When FeF3(H2O)3 (relative to alpha-Fe, for Fe, 298 K) is measured, the isomer shift is 0.45 mm/s.
Researchers measured YbB6 (relative to YbAl2, for Yb, 4.2 K) and found that its isomer shift is -0.22 mm/s.
When Co0.1Fe0.9Cr2S4 (Fd-3m, cubic spinel, relative to Fe metal, for Fe, 298 K) is measured, the isomer shift is 0.58 mm/s.
Researchers measured FeF2 (P42/mnm, rutile, relative to Fe metal, for Fe, 78.21 K) and found that its isomer shift is 1.48 mm/s.
When BeSnF6 (relative to β-Sn, for Sn) is measured, the isomer shift is -2.96 mm/s.
When SnO2 (relative to BaSnO3, bulk sample, for Sn, 295 K) is measured, the isomer shift is 0.01 mm/s.
Researchers measured SrFeO2.86 (relative to metallic iron, Fe4+ site, for Fe, 298 K) and found that its isomer shift is 0.022 mm/s.
Researchers measured Mn1.8Fe0.2Sb (relative to metallic iron, for Fe, 80 K) and found that its isomer shift is 0.6 mm/s.
When FeTe2 (Pnnm, marcasite, against metallic iron, for Fe) is measured, the isomer shift is 0.471 mm/s.
When Sn (beta, relative to BaSnO3 source, for Sn, 80 K) is measured, the isomer shift is 2.65 mm/s.
When Cs2(AuBr2)(AuCl4) (powder, Au(I) site; reference stated as -1.276 mm/s shift relative to alpha-Fe, for Au, 16 K) is measured, the isomer shift is 0.25 mm/s.
When PbSnS3 (relative to BaSnO3 source, for Sn) is measured, the isomer shift is 1.1 mm/s.
When FeAs2 (relative to natural iron; compound phase formed in As-doped Ge:Fe, for Fe, 298 K) is measured, the isomer shift is 0.27 mm/s.
Researchers measured FeN0.102 (Fm-3m, austenite, vs alpha-Fe at room temperature; Fe with no near N neighbours (ordered-model fit), for Fe) and found that its isomer shift is -0.11 mm/s.
When GeI4 (129I, relative to ZnTe, for I) is measured, the isomer shift is 0.48 mm/s.
When K3Na(FeO4)2 (P-3m1, powder, glaserite type, relative to alpha-iron, for Fe, 298 K) is measured, the isomer shift is -0.89 mm/s.